By experiment, one obtains for PtSb2 (p-type sample, intrinsic at this temperature, 300 K) a thermal conductivity of 39 W/(m K).
Measurements on SiC (cubic) yield a thermal conductivity of 120 W/(m K).
Measurements on SiC yield a thermal conductivity of 132 W/(m K).
Measurements on CeB6 (9 K) yield a thermal conductivity of 1 W/(m K).
Measurements on ZrSiO4 (I41/amd, ceramic, zircon, 0% porosity, 473 K) yield a thermal conductivity of 5.65 W/(m K).
Measurements on Nb3Sn (Pm-3n, A15, 4.2 K) yield a thermal conductivity of 0.04 W/(m K).
Measurements on Ge (crystalline, natural isotopic composition) yield a thermal conductivity of 58 W/(m K).
By experiment, one obtains for Pb0.98Na0.02Te (lattice part, 923 K) a thermal conductivity of 1.38 W/(m K).
By experiment, one obtains for Ba8Ga16.4Sn25.0Ge4.6 (I-43m, clathrate-VIII, 298 K) a thermal conductivity of 1 W/(m K).
Measurements on TiO2 (ceramic, 99.5% purity, density 4175 kg/m3, 300 K) yield a thermal conductivity of 8.4 W/(m K).
Measurements on U0.80Pu0.20O2 (2000 K) yield a thermal conductivity of 2.59 W/(m K).
By experiment, one obtains for GdVO4 (I41/amd, zircon, undoped, along c, 300 K) a thermal conductivity of 12.3 W/(m K).
Measurements on Al2O3 (ceramic, >99% pure, unirradiated, 673 K) yield a thermal conductivity of 15 W/(m K).
By experiment, one obtains for Bi1.8Sb0.2Te2.7Se0.3 (n-type, 300 K) a thermal conductivity of 1.4 W/(m K).
By experiment, one obtains for Ca3AlSb3 (Pnma, lattice part, 1000 K) a thermal conductivity of 0.6 W/(m K).
Measurements on Au0.979Co0.021 (cold-drawn, 80 K) yield a thermal conductivity of 20 W/(m K).
By experiment, one obtains for Zn (P63/mmc, hcp, 673 K) a thermal conductivity of 96 W/(m K).
By experiment, one obtains for Al2O3 (ruby, Cr-doped (ruby)) a thermal conductivity of 46 W/(m K).
By experiment, one obtains for TiO2 (rutile, along a, 298 K) a thermal conductivity of 5.52 W/(m K).
Measurements on SrTiO3 (lattice part, 300 K) yield a thermal conductivity of 12 W/(m K).
By experiment, one obtains for CaCO3 (R-3c, calcite, along c, 473 K) a thermal conductivity of 2.55 W/(m K).
By experiment, one obtains for C (Fd-3m, diamond, type IIb diamond, 300 K) a thermal conductivity of 1360 W/(m K).
Measurements on Al2O3 (ceramic, nominal 99.9% Al2O3, typical value, 293 K) yield a thermal conductivity of 38.9 W/(m K).
By experiment, one obtains for Mg3Si2O5(OH)4 (polycrystal, serpentine, monoclinic, 298 K) a thermal conductivity of 2.1 W/(m K).
By experiment, one obtains for AlN (ceramic, highest value reached, reduced grain boundaries, 298 K) a thermal conductivity of 272 W/(m K).
By experiment, one obtains for KCl (cubic, 300 K) a thermal conductivity of 6.7 W/(m K).
Measurements on PbTiO3 yield a thermal conductivity of 3.2 W/(m K).
Measurements on Tb (in the basal plane, 200 K) yield a thermal conductivity of 9 W/(m K).
By experiment, one obtains for Al2O3 (ceramic, alumina) a thermal conductivity of 37 W/(m K).
By experiment, one obtains for Pu (298 K) a thermal conductivity of 6.74 W/(m K).
By experiment, one obtains for Mo (1800 K) a thermal conductivity of 84 W/(m K).
Measurements on Rh (Fm-3m, fcc, 300 K) yield a thermal conductivity of 150 W/(m K).